Laboratory data

formula, source, melting point [°C]
B4H10 (P21/c), experimental, -120